- Sr8Ga16Ge30 (8.5e+20 carriers per cm³, clathrate, 100 K): Seebeck coefficient (lab-measured) -20 μV/K
- La (older Pb reference scale, 273 K): Seebeck coefficient (lab-measured) 1.3 μV/K
- Ag6.5Sb6.5Ge37Te50 (1.3e+21 carriers per cm³, cubic, p-type, carrier density at 300 K, 720 K): Seebeck coefficient (lab-measured) 178 μV/K
- Mo (polycrystal, 1100 K): Seebeck coefficient (lab-measured) 17 μV/K
- Bi2Te3 (film, 2.7e+19 carriers per cm³, n-type, in film plane, mixed (00l) + (1011) orientation, 298 K): Seebeck coefficient (lab-measured) -182 μV/K
- NbSi2: Seebeck coefficient (lab-measured) 14.4 μV/K
- Bi2Se3 (2.6e+18 carriers per cm³, n-type, zero magnetic field, approximate, printed as magnitude, 64 K): Seebeck coefficient (lab-measured) -82 μV/K
- Nb (older Pb reference scale, 80 K): Seebeck coefficient (lab-measured) 3.09 μV/K
- Na (Im-3m, bcc, 293.15 K): Seebeck coefficient (lab-measured) -4.4 μV/K
- U: Seebeck coefficient (lab-measured) 8 μV/K
- Mn1.6V1.4O4 (Fd-3m, spinel, p-type, hole concentration x per formula unit Mn(1+x)V(2-x)O4, 313 to 353 K): Seebeck coefficient (lab-measured) 99 μV/K
- WC (298 K): Seebeck coefficient (lab-measured) -16.6 μV/K
- Ce0.1Co4Sb12 (1.9e+20 carriers per cm³, filled skutterudite, nominal filling, 4.7% void occupancy found): Seebeck coefficient (lab-measured) -168 μV/K
- Rh (173 K): Seebeck coefficient (lab-measured) 1.8 μV/K
- V4O7 (metallic phase, above the metal-insulator transition): Seebeck coefficient (lab-measured) -10 μV/K
- W (older Pb reference scale, 150 K): Seebeck coefficient (lab-measured) -2.45 μV/K